Values from experiment

[experimental] (Yb1.90S2)0.62NbS2 (lattice part, in the basal plane, 300 K): thermal conductivity = 0.8 W/(m K)
[experimental] Ti (polycrystal, 1000 K): thermal conductivity = 21 W/(m K)
[experimental] Fe (α, bcc): thermal conductivity = 78.2 W/(m K)
[experimental] ZrO2: thermal conductivity = 7.2 W/(m K)
[experimental] Al2SiO5 (polycrystal, andalusite, 298 K): thermal conductivity = 7.57 W/(m K)
[experimental] Nb (800 K): thermal conductivity = 61 W/(m K)
[experimental] AlN (ceramic, sintered, density 3.24 g/cm3, 298 K): thermal conductivity = 176 W/(m K)
[experimental] Mg2SiO4 (ceramic, forsterite, 4-12% porosity, 373 K): thermal conductivity = 4 W/(m K)
[experimental] CoSb3 (Im-3, polycrystal, 4.4e+18 carriers per cm³, skutterudite, total, p-type, 98% dense, 298 K): thermal conductivity = 11.8 W/(m K)
[experimental] GaN (film, cross-plane, MOCVD film, 300 K): thermal conductivity = 220 W/(m K)
[experimental] BeO (ceramic, pure, hot pressed, 298 K): thermal conductivity = 216 W/(m K)
[experimental] InSb (452 K): thermal conductivity = 7.94 W/(m K)